In the laboratory, LuPO4 (I41/amd, zircon, shorter of two Lu-O sets, for Lu-O, 298 K) shows a bond length of 2.255 Å.